Laboratory data

[measured] Co75B25 (amorphous, 293 K): Poisson's ratio = 0.34
[measured] Mg (>99% purity): Poisson's ratio = 0.29
[measured] KCl (Fm-3m, rock salt, Hill average of single-crystal elastic constants, 298 K): Poisson's ratio = 0.273
[measured] C (diamond, isotropic-solid value): Poisson's ratio = 0.068
[measured] Al (cast): Poisson's ratio = 0.33
[measured] Al2O3: Poisson's ratio = 0.3
[measured] Ni (polycrystal, commercial purity, 298 K): Poisson's ratio = 0.31
[measured] Be (298 K): Poisson's ratio = 0.03
[measured] Y3Al5O12 (garnet): Poisson's ratio = 0.25
[measured] W (423 K): Poisson's ratio = 0.28
[measured] Al2O3 (commercial alumina fibre, typical value): Poisson's ratio = 0.26
[measured] CsCl (polycrystal, cubic, polycrystalline average calculated from single-crystal elastic data, 293 K): Poisson's ratio = 0.27
[measured] Mg (isotropic aggregate, 293 K): Poisson's ratio = 0.291
[measured] Al6Si2O13 (ceramic, mullite): Poisson's ratio = 0.2
[measured] Ag (fcc): Poisson's ratio = 0.37
[measured] Ta2O5 (film, deposited film): Poisson's ratio = 0.23
[measured] Al69Zr25Fe6 (Pm-3m, L1_2, 298 K): Poisson's ratio = 0.23
[measured] Bi6Cu2Se3.4Cl0.6O6 (polycrystal): Poisson's ratio = 0.29
[measured] Ti (P63/mmc, α (hcp), 293 K): Poisson's ratio = 0.33
[measured] MnO (isotropic, derived from measured elastic moduli, 500 K): Poisson's ratio = 0.307
[measured] W (bcc): Poisson's ratio = 0.284
[measured] Sn: Poisson's ratio = 0.342
[measured] Al2O3 (ceramic, sintered): Poisson's ratio = 0.21
[measured] MgSiN2 (ceramic): Poisson's ratio = 0.237